Experimental results

## Ho (ferromagnetic to antiferromagnetic)
Experimental results
Curie temperature: 20 K

## La2SrFe2CoO9 (Pnma, ceramic, orthorhombic perovskite)
Experimental results
Curie temperature: 280 K